Researchers measured CuInS2 (powder, 2p1/2, for Cu) and found that its core-level binding energy is 951.68 eV.
Researchers measured CdO (O 1s, for O) and found that its core-level binding energy is 528.6 eV.